Researchers measured La2O3 (amorphous, film, at 330 nm, substrate 300 C) and found that its refractive index is 1.98.
When H8KFe3(PO4)6(H2O)6 (at 589 nm, middle principal value) is measured, the refractive index is 1.595.
When SmSO4 (Pnma, at 589 nm, BaSO4 type, greatest principal value) is measured, the refractive index is 1.695.
Researchers measured CuFeOAsO4 (at 589 nm, least principal value) and found that its refractive index is 1.83.
Researchers measured S (orthorhombic, mean over the principal directions) and found that its refractive index is 2.08.
Researchers measured Al (at 729 nm) and found that its refractive index is 2.143.
When Os (at 413.3 nm) is measured, the refractive index is 4.05.
When KH2PO4 (at 200 nm, absolute index, along c, 298 K) is measured, the refractive index is 1.5639.